Laboratory data

Na2S2O3(H2O)5 (nominally incongruent) was studied experimentally, and its melting point equals 48 °C.
As measured, Ir0.2Pt0.8 (solidus) is found to have a melting point of 1815 °C.
As measured, Ba5.37Na0.66Nb8.88Ti1.05O30 (grown from melt of x = 1.50) is found to have a melting point of 1360 °C.
As measured, Li2S (Fm-3m, C1) is found to have a melting point of 1370 °C.
CuTlTe2 was studied experimentally, and its melting point equals 375 °C.
Nd(BrO3)3(H2O)9 (hexagonal) was studied experimentally, and its melting point equals 66.7 °C.
As measured, TiFe (Pm-3m, CsCl type, incongruent, peritectic) is found to have a melting point of 1317 °C.
As measured, Ne (Fm-3m, fcc) is found to have a melting point of -249 °C.
As measured, Sb2Te3 is found to have a melting point of 621 °C.
SmTe was studied experimentally, and its melting point equals 1915 °C.
As measured, MnBr2 (endotherm under flowing superheated steam, partial hydrolysis possible) is found to have a melting point of 678 °C.
PdSe2 was studied experimentally, and its melting point equals 1000 °C.
PbO (massicot) was studied experimentally, and its melting point equals 890 °C.
MoS2 (hexagonal) was studied experimentally, and its melting point equals 1800 °C.
As measured, In (tetragonal) is found to have a melting point of 156.61 °C.
AlCl3 (at 2160 hPa) was studied experimentally, and its melting point equals 192 °C.